composition, source, linear thermal expansion coefficient [10⁻⁶/K]
"Si (polycrystal, probably mean to high temperature)", measured, 3.8
"Bi2V0.9Cu0.1O5.5 (ceramic, oxygen-deficient, O5.5-delta, 730 to 1030 K)", measured, 18
"BeAl2O4 (chrysoberyl, along bisector of acute angle of optic axes, 313 K)", measured, 5.16
Zr (273 to 373 K), measured, 5.8
"LiF (Fm-3m, NaCl structure, 300 K)", measured, 32.7
Al5Fe2 (1200 K), measured, 23.6
"Sr0.7Ce0.3Mn0.9Cr0.1O3 (ceramic, apparent average in air, oxygen-nonstoichiometric, 950 to 1370 K)", measured, 15.1
"La0.8Sr0.2Co0.2Fe0.8O3 (oxygen-nonstoichiometric (3-delta), 373 to 1073 K)", measured, 15.4